Values from experiment

LiNbO3 (at 1064 nm, d22, Li/Nb = 1.083, relative to quartz d11) by measurement -> second-harmonic coefficient 1.93 pm/V
HgGa2S4 (at 1064 nm, d36) by measurement -> second-harmonic coefficient 26 pm/V
LiNbO3 (at 1064 nm, d311) by measurement -> second-harmonic coefficient 4.6 pm/V
ZnO (at 1058 nm, hexagonal, class 6mm, d15) by measurement -> second-harmonic coefficient 1.93 pm/V
GaAs (at 10600 nm, d36, absolute value) by measurement -> second-harmonic coefficient 83 pm/V
Ba2NaNb5O15 (at 1060 nm, d32) by measurement -> second-harmonic coefficient -13.2 pm/V
CuBr (at 10600 nm, cubic, d14) by measurement -> second-harmonic coefficient 7.96 pm/V
KNbO3 (at 1064 nm, d33, axes XYZ = b,a,c) by measurement -> second-harmonic coefficient -20.6 pm/V
Ba2NaNb5O15 (at 1064 nm, d32) by measurement -> second-harmonic coefficient -13 pm/V
Ba2NaNb5O15 (at 1064.2 nm, d32) by measurement -> second-harmonic coefficient -14.55 pm/V
NH4H2PO4 (at 694.3 nm, d14) by measurement -> second-harmonic coefficient 0.482 pm/V
BaTiO3 (at 1064.2 nm, d33, point group 4mm) by measurement -> second-harmonic coefficient 6.8 pm/V